Experimental results

Pt (at 700 nm) by measurement -> reflectance 69 %
Au (white light, tungsten lamp at 2850 K, selenium-cell response) by measurement -> reflectance 73.5 %
Au (at 589 nm, native gold) by measurement -> reflectance 83.4 %
TlCl (at 94000 nm, residual-ray band) by measurement -> reflectance 80.6 %